Values from experiment

compound & method & density [g/cm³] \\
\hline
ZrC & experiment & 6.6 \\
UO2F2 (rhombohedral) & experiment & 6.4 \\
CaAl2Si2O8 (anorthite, specific gravity) & experiment & 2.8 \\
Fe2Al2(UO2)2(PO4)4(SO4)(OH)2(H2O)18 (coconinoite) & experiment & 2.9 \\
K2Ag2SnS4 (orthorhombic, calculated from X-ray cell) & experiment & 4 \\
Ge40As20Se40 (amorphous) & experiment & 4.6 \\
SrCr0.5U0.5O3 (perovskite, from unit-cell volume) & experiment & 7 \\
Nb (polycrystal, annealed, 296 K) & experiment & 8.6 \\
Nb (specific gravity relative to water, 298 K) & experiment & 8.6 \\
Ca (Im-3m, bcc, 773 K) & experiment & 1.5 \\
SeS & experiment & 3.1 \\
ThAl(UO2)7(PO4)4O2(OH)5(H2O)15 (P-1, althupite, triclinic, calculated from X-ray cell) & experiment & 4 \\
TiBr4 (298 K) & experiment & 3.4 \\
K2CrO4 (Pnma, orthorhombic) & experiment & 2.7 \\
YSi2 (orthorhombic, distorted ThSi2 type) & experiment & 4.5 \\
Zn3(AsO4)2 (288 K) & experiment & 4.9 \\
Ca2MgSi2O7 (åkermanite, 298 K) & experiment & 2.9 \\
KHS (R-3m, B22) & experiment & 1.7 \\
Sn (α (grey), 293 K) & experiment & 5.8 \\
Hg (tetragonal, low-temperature form obtained after applying pressure, 77 K) & experiment & 15 \\
Cu5FeS4 (bornite, 298 K) & experiment & 5.2 \\
La3Ni0.5SnS7 (hexagonal, calculated from lattice parameters) & experiment & 4.8 \\
PbMnTeO6 (kuranakhite, X-ray density) & experiment & 6.7 \\
B (R-3m, β-rhombohedral, 99.5% purity, 298 K) & experiment & 2.4 \\
Gd2(MoO4)3 & experiment & 4.6 \\
TaTe2 (monoclinic) & experiment & 9.4 \\
Sn (white tin, 293 K) & experiment & 7.3 \\
Pb(UO2)2(PO4)2(H2O)3 (dewindtite) & experiment & 5 \\
Ba2Mn0.67In0.33UO6 (cubic perovskite type, from lattice constant) & experiment & 7.4 \\
Nb0.372Ti0.628 (bulk Nb-46.5 wt% Ti alloy) & experiment & 6.1 \\
Mg (close-packed hexagonal, 293 K) & experiment & 1.7 \\
CdTl2SnSe4 (α, tetragonal, from X-ray lattice parameters) & experiment & 7.1 \\